Zr2Al has no forbidden gap: it is a metal. ThNi2Al3 has no forbidden gap: it is a metal.